Reported measurements

Researchers measured ThO2 (isotropic average from single-crystal elastic constants, 298 K) and found that its Young's modulus is 250 GPa.

When MoSi2 (ceramic, approximately 5% porosity) is measured, the Young's modulus is 405 GPa.

Researchers measured SiC (whisker, typical value) and found that its Young's modulus is 450 GPa.

Researchers measured Fe (Im-3m, α, bcc, whisker, along its axis) and found that its Young's modulus is 196 GPa.

Researchers measured InSb (F-43m, zincblende, matches [100] value from elastic constants) and found that its Young's modulus is 40.9 GPa.

When Al2O3 (1373 K) is measured, the Young's modulus is 329 GPa.

Researchers measured Ta (543.8 K) and found that its Young's modulus is 160.78 GPa.

Researchers measured Ru (298 K) and found that its Young's modulus is 447 GPa.

When MgAl2O4 (Fd-3m, ceramic, spinel, typical, dense ceramic) is measured, the Young's modulus is 260 GPa.

Researchers measured Dy (P63/mmc, hcp, 298 K) and found that its Young's modulus is 61.4 GPa.

Researchers measured Ni (99.7% purity, 273 K) and found that its Young's modulus is 225 GPa.

Researchers measured Si (polycrystal, approximate value) and found that its Young's modulus is 161 GPa.

Researchers measured Ni (fcc) and found that its Young's modulus is 207 GPa.

When Cu (polycrystal, electroplated, 422 K) is measured, the Young's modulus is 115.2 GPa.

When Rh (Fm-3m, fcc, dynamic, 293 K) is measured, the Young's modulus is 378 GPa.

Researchers measured B (fibre) and found that its Young's modulus is 385 GPa.

When SiO2 (amorphous, film, thermal oxide on Si, possibly densified by indentation, 298 K) is measured, the Young's modulus is 85 GPa.

Researchers measured Al2O3 (polycrystal, α, sintered fibre, 99.9% Al2O3) and found that its Young's modulus is 380 GPa.

Researchers measured UO2 (293 K) and found that its Young's modulus is 214 GPa.

Researchers measured Co (polycrystal, cast) and found that its Young's modulus is 210 GPa.

When Cu (fcc, annealed, 293 K) is measured, the Young's modulus is 118 GPa.

When Ti (P63/mmc, polycrystal, α, commercially pure, grade 4) is measured, the Young's modulus is 104.1 GPa.

Researchers measured ZnS (polycrystal, hot-pressed Irtran, 523 K) and found that its Young's modulus is 73.1 GPa.

Researchers measured WC (ceramic, typical value) and found that its Young's modulus is 640 GPa.